## MgSiO3 (orthorhombic perovskite, orthorhombic axes, Pbnm setting, 298 K)
Experimental results
elastic constant C11: 515 GPa

## MgO (cubic)
Experimental results
elastic constant C11: 299 GPa